Reported measurements

formula & method & superconducting temperature [K] \\
\hline
BSr2Ca4Cu5O13 (B-1245, highest reported, nominal oxygen content) & experiment & 85 \\
Bi2Sr2Ca2Cu3O10 (I4/mmm, Bi-2223, zero resistance) & experiment & 110 \\
CoLu3 (approximate) & experiment & 0.35 \\
HoMo6S8 (zero field, reentrant) & experiment & 1.3 \\